Measured properties

[measured] Mg (P63/mmc, hcp, 293 K): Young's modulus = 44.3 GPa
[measured] Nb4AlC3 (413 MAX phase): Young's modulus = 306 GPa
[measured] Cu: Young's modulus = 129 GPa
[measured] Sc (hcp): Young's modulus = 75.5 GPa
[measured] SiC (β): Young's modulus = 468 GPa
[measured] ZrB2: Young's modulus = 495 GPa
[measured] Gd3Sc2Ga3O12 (cubic garnet, 300 K): Young's modulus = 210 GPa
[measured] AlMgB14: Young's modulus = 375 GPa
[measured] Al2O3 (ceramic, pore-free, 298 K): Young's modulus = 380 GPa
[measured] Be (polycrystal, mirror-grade, indicative value, 298 K): Young's modulus = 287 GPa
[measured] Ti3GeC2 (312 MAX phase): Young's modulus = 343 GPa
[measured] CaHPO4(H2O)2 (brushite, average indentation modulus): Young's modulus = 22.5 GPa
[measured] Pb3MgNb2O9 (unpoled, 296 K): Young's modulus = 111 GPa
[measured] SiC (polycrystal, β, constituent phase in melt-infiltrated SiC/SiC composite, 297 K): Young's modulus = 425.3 GPa
[measured] CaF2 (Fm-3m, polycrystal, fluorite, natural quasi-isotropic mineral sample): Young's modulus = 102.5 GPa
[measured] Be: Young's modulus = 292 GPa
[measured] CoO (ceramic, extrapolated to zero porosity, 298 K): Young's modulus = 229 GPa
[measured] TiC (293 K): Young's modulus = 460 GPa
[measured] TiB2 (ceramic, approximate value, monolithic, hot pressed at 1800 C, Poisson's ratio 0.2 assumed): Young's modulus = 500 GPa
[measured] Al2O3 (ceramic, sintered, density 3.85 g/cm3, 293 K): Young's modulus = 370 GPa
[measured] SiC (polymer-derived fibre, 293 K): Young's modulus = 440 GPa
[measured] SiC (1573 K): Young's modulus = 343.23 GPa
[measured] TiO2 (polycrystal, tetragonal, 293 K): Young's modulus = 287 GPa
[measured] Ni (polycrystal, commercial wrought nickel, approximate handbook value): Young's modulus = 205.94 GPa
[measured] Sn: Young's modulus = 54.4 GPa
[measured] Ag (polycrystal, 99.97% purity, 473 K): Young's modulus = 77 GPa
[measured] Si (film, polysilicon, second set (MUMPs), 298 K): Young's modulus = 155 GPa
[measured] Pb (at superconducting transition, 7.22 K): Young's modulus = 30.89 GPa
[measured] TiN (film, pulsed laser deposited at room temperature on steel, compressive residual stress, approximate, 298 K): Young's modulus = 250 GPa
[measured] MgO: Young's modulus = 248 GPa
[measured] NiAl (stoichiometric, along [110]): Young's modulus = 190 GPa
[measured] SiO2 (amorphous, fused silica, bulk): Young's modulus = 73 GPa